composition	linear thermal expansion coefficient (measured) [10⁻⁶/K]
NdSmEuGdDyHoTa6O24 (ceramic, monoclinic, 1473 K)	9.25